Measured properties

formula & method & thermal conductivity [W/(m K)] \\
\hline
Al2O3 (ceramic, α, 99.5% Al2O3 ceramic) & experiment & 37 \\
ZnS (polycrystal, multispectral grade, vapor deposited, 298 K) & experiment & 32 \\
Si3N4 (ceramic, post-sintered reaction-bonded 1900 °C 2 h, Y2O3 + MgO additives, 298 K) & experiment & 81 \\
Dy (in the basal plane, 150 K) & experiment & 9.7 \\
W (77 K) & experiment & 264 \\
TiB2 (ceramic, hot pressed, 98% dense, 298 K) & experiment & 62.5 \\
CaMgSi2O6 (diopside, natural, 298 K) & experiment & 4.05 \\
MgO (ceramic, approximate, 673 K) & experiment & 18 \\
TiO2 (rutile, along c, 5 K) & experiment & 313 \\
C (diamond, typical value) & experiment & 2100 \\
TiO2 (n-type, electrically conducting, 1000 K) & experiment & 3.4 \\
WC (ceramic, typical technical grade) & experiment & 84 \\
UO2 (298 K) & experiment & 10.2 \\
Bi2Te2.7Se0.3 (film, n-type, nanocrystalline, 27 nm grains, annealed 150 C, 300 K) & experiment & 0.68 \\
Si (700 K) & experiment & 52 \\
TiC0.48 (approximate value, 293 K) & experiment & 6.4 \\
Al2O3 (ceramic, translucent, 0.1% MgO, under 0.5% porosity, 298 K) & experiment & 30 \\
Fe (298 K) & experiment & 78 \\
C (Fd-3m, polycrystal, diamond, CVD, along Z (through thickness)) & experiment & 2000 \\
(LaS)1.14NbS2 (polycrystal, misfit-layered, lattice part, textured polycrystal, in the basal plane, 950 K) & experiment & 1.86 \\
LiYF4 (I41/a, 300 K) & experiment & 6.3 \\
BeO (P63mc, ceramic, wurtzite, purity above 99%, 99% dense, 298 K) & experiment & 350 \\
Ti (P63/mmc, polycrystal, alpha (hcp), commercial purity, 673 K) & experiment & 15 \\
C (monolayer, graphene, supported on SiO2, exfoliated, in the basal plane, 298 K) & experiment & 600 \\